In2O3 (Ia-3, bixbyite) | measured | band gap 2.93 eV
Sr0.6Ba1.4SiO4 (Eu2+-doped phosphor) | measured | band gap 5.66 eV
FeSi (P213, B20 (ε)) | measured | band gap 0.05 eV
InAs (zincblende, direct, 300 K) | measured | band gap 0.35 eV
SnTe (Fm-3m, cubic) | measured | band gap 0.19 eV
Ag2S (α, high-temperature phase, above 177 C, near-stoichiometric) | measured | band gap 0.4 eV
PbTe (Fm-3m, rock salt, direct, approximate, 298 K) | measured | band gap 0.3 eV
Be0.6Zn0.4O (wurtzite) | measured | band gap 5.01 eV
C (film, diamond, CVD diamond, 293 K) | measured | band gap 5.47 eV
WS2 (bulk, 298 K) | measured | band gap 1.35 eV
Se (metallic, 300 K) | measured | band gap 1.79 eV
NaTaO3 (perovskite) | measured | band gap 3.96 eV
CdTe (cubic) | measured | band gap 1.6 eV
Ga0.49In0.51P (300 K) | measured | band gap 1.88 eV
SiC | measured | band gap 2.83 eV
PdSe (P42/m, polycrystal, B34, thermal gap, n-type) | measured | band gap 0.2 eV